In the laboratory, Gd2Ni2Ga (Mo2NiB2 type) shows a unit cell of a = 5.407 Å, b = 8.383 Å, c = 4.183 Å.
In the laboratory, (SnSe)1.15(V1.14Se2)2 (film) shows a unit cell of c = 18.014 Å.
In the laboratory, BaBiO3 (pseudocubic subcell) shows a unit cell of a = 4.34 Å, c = 4.32 Å.
According to lab measurements, NaAl(AsO4)F (durangite, monoclinic) has a unit cell of a = 6.579 Å, b = 8.507 Å, c = 7.021 Å.
According to lab measurements, Fe2O3 (γ (maghemite, defect spinel), approximate) has a unit cell of a = 8.35 Å.
According to lab measurements, HfCoSi (Co2Si type) has a unit cell of a = 6.37 Å, b = 3.83 Å, c = 7.08 Å.
In the laboratory, Pr (293 K) shows a unit cell of a = 3.67 Å, c = 11.84 Å.
According to lab measurements, Al21Mn3Si5 (cubic) has a unit cell of a = 12.63 Å.
According to lab measurements, Na2CaMg(PO4)2 (brianite) has a unit cell of a = 13.38 Å.
According to lab measurements, Tl2Ba2Ca2Cu3O10 (Tl-2223, nominal formula, Tl:Ba:Ca:Cu = 0.2:0.286:0.286:0.428) has a unit cell of a = 3.844 Å, c = 35.586 Å.
According to lab measurements, Sr4Lu6(SiO4)6(OH)2 (P63/m, apatite) has a unit cell of a = 9.5 Å, c = 6.79 Å.
According to lab measurements, Al2O3 (η, cubic) has a unit cell of a = 7.9 Å.
According to lab measurements, FeSb2Te (skutterudite) has a unit cell of a = 9.112 Å.
In the laboratory, Sr4CuMn2O9 (modulated composite structure with two c repeats) shows a unit cell of a = 9.602 Å.
In the laboratory, Cs2AgTmCl6 (Fm-3m, elpasolite (cubic K2NaAlF6 type)) shows a unit cell of a = 10.654 Å.
In the laboratory, Ca2AsO4Cl (spodiosite type, orthorhombic) shows a unit cell of a = 6.324 Å, b = 7.104 Å, c = 11.048 Å.
In the laboratory, CaAl2Si2O8 (anorthite) shows a unit cell of a = 8.2 Å, b = 13 Å, c = 14.2 Å.
In the laboratory, Np (α) shows a unit cell of a = 4.721 Å, b = 4.888 Å, c = 6.661 Å.
In the laboratory, TmMnO3 (hexagonal) shows a unit cell of a = 6.092 Å, c = 11.37 Å.
According to lab measurements, SrSnO3 (perovskite) has a unit cell of a = 4.03 Å.
In the laboratory, Fe4N (γ') shows a unit cell of a = 3.795 Å.
According to lab measurements, DyTiO3 (powder, orthorhombic, Pbnm, 298 K) has a unit cell of a = 5.355 Å, b = 5.681 Å, c = 7.655 Å.
According to lab measurements, NbB2 (P6/mmm, AlB2 type (C32), ideal composition) has a unit cell of a = 3.089 Å, c = 3.303 Å.
In the laboratory, Sn (bct, not marked as room temperature, probably low temperature) shows a unit cell of a = 5.8 Å, c = 3.15 Å.